Measured properties

formula	density (measured) [g/cm³]
MnDy4Se7 (monoclinic, MnDy4S7 type)	6.94
USi3 (Pm-3m)	8.11
Be3Al2Si6O18 (beryl)	2.645
KAlSi3O8 (polycrystal, microcline, amazonite variety)	2.56
C (fullerene)	1.7
NaAlH4 (298 K)	1.24
Mn2SeBr2 (yellow-grey form, before heating to 100 C)	3.92
ScN (cubic, theoretical (fully dense) density)	4.21
Na0.2Sr0.4Zr2(PO4)3 (R-3, ceramic, X-ray density)	3.29
Be4B	2.1
NaB5O8(H2O)5 (sborgite)	1.71
CaFeSi2O6 (hedenbergite)	3.538
Ca3Cr2(SiO4)3 (Ia-3d, uvarovite (garnet))	3.82
GdCrS3 (P21/c, monoclinic)	5.29
Na2Mg3Al2Si8O22(OH)2 (C2/m, glaucophane)	3.1
Cs2Mg(SO4)2(H2O)6 (monoclinic, 293 K)	2.676
Fe4(AsO4)3(SO4)(OH)(H2O)15 (zykaite)	2.5
KHg(SCN)3 (monoclinic)	3
Ca3Ga2N4 (β, tetragonal)	4.195
NaMg(SO4)F(H2O)2 (P21/m, uklonskovite, calculated from X-ray cell)	2.414
CdSe (P63mc, cadmoselite, wurtzite type, X-ray density)	5.66
CuCl2(H2O)2 (eriochalcite)	2.5
MnO (cubic)	5.46
AgGaGe4S10 (orthorhombic)	3.402
Na10K5(NaCr8B4P12O60H8)(H2O)10 (orthorhombic, calculated from X-ray cell)	2.712
NH4H2PO4 (biphosphammite)	1.8
Er4S3(Si2O7) (tetragonal, from X-ray lattice parameters)	6.813
K (rounded value, 298 K)	0.86
Ca2P2O7 (P21/c, α, 295.65 K)	2.947
N2 (P213, cubic, 21 K)	1.02
HgS (metacinnabar, cubic)	7.65
U2O5 (orthorhombic)	8.35